Reported measurements

Experiment gives Cd (at 5240 nm, cast) a reflectance of 95.9 %.
Experiment gives Cu2S (at 580 nm, chalcocite (monoclinic, pseudo-orthorhombic)) a reflectance of 30.2 %.
Experiments find that Pt (at 650 nm, polished massive metal) has a reflectance of 66 %.
Experiments find that Au (film, at 650 nm, freshly evaporated mirror coating, normal incidence) has a reflectance of 95.5 %.
Experiments find that Rh (film, at 1000 nm, evaporated film) has a reflectance of 85 %.
Experiment gives Pd3Pb2 (P63/mmc, at 580 nm, plumbopalladinite, NiAs type, Rg, greater principal reflectance, natural mineral) a reflectance of 58.6 %.
Experiment gives W (at 700 nm, polished) a reflectance of 54 %.
Experiment gives PbS (Fm-3m, at 650 nm, galena) a reflectance of 41.7 %.
Experiments find that Ag (at 550 nm, polished, fresh surface) has a reflectance of 98.3 %.
Experiments find that Fe3O4 (magnetite, visible light) has a reflectance of 21 %.
Experiments find that Nb (at 248 nm, from measured n and k) has a reflectance of 48 %.
Experiments find that Ag5SbSe3.56S0.44 (P212121, at 420 nm, selenostephanite, R1 of anisotropic section) has a reflectance of 33.3 %.
Experiment gives FeTiO3 (at 650 nm, ilmenite, natural mineral, along c) a reflectance of 18 %.
Experiment gives Al (film, at 10000 nm, coated plane mirror, directional-hemispherical) a reflectance of 98.1 %.
Experiments find that PtAs2 (at 580 nm, sperrylite) has a reflectance of 55.5 %.
Experiments find that Ag3SbS3 (R3c, at 640 nm, pyrargyrite, R2, higher of two polarised reflectances) has a reflectance of 29.6 %.
Experiments find that CaAl12O19 (at 589 nm, about 3 wt% Ti, Fe, Si, Mg oxide impurities, in the basal plane) has a reflectance of 7.7 %.
Experiment gives Sb (at 400 nm, polished surface, 293 K) a reflectance of 62 %.
Experiments find that Cr (at 190.1 nm, polished, measured in vacuum, 298 K) has a reflectance of 32 %.
Experiments find that Cu (at 1400 nm) has a reflectance of 95 %.
Experiments find that Pt (at 1064 nm, polished surface) has a reflectance of 80 %.
Experiments find that Au (at 650 nm, polished mineral surface, in air) has a reflectance of 90 %.
Experiments find that Pb14As6S23 (at 481 nm, jordanite, natural mineral, least principal value) has a reflectance of 38.9 %.
Experiments find that NiS2 (at 470 nm, vaesite) has a reflectance of 31.8 %.
Experiments find that Pd2As (P2/m, at 580 nm, palladoarsenide, R2, polished section) has a reflectance of 55.8 %.
Experiments find that FeAsS (P21/c, at 640 nm, arsenopyrite, R2, polarised, polished section) has a reflectance of 50.7 %.
Experiments find that Hg6Si2O7 (at 640 nm, edgarbaileyite) has a reflectance of 13.8 %.
Experiments find that W (at 589.3 nm, derived from measured optical constants) has a reflectance of 54 %.
Experiment gives Cu3AsS4 (at 546 nm, enargite, in air, polarised, R1 (lower) vibration direction) a reflectance of 24.2 %.
Experiment gives Cu2O (Pn-3m, at 470 nm, cuprite) a reflectance of 31.1 %.
Experiment gives Fe (at 10600 nm) a reflectance of 93.4 %.
Experiment gives Ir0.9Os0.1 (at 582 nm, cubic, natural osmiridium, 10% Os) a reflectance of 78.4 %.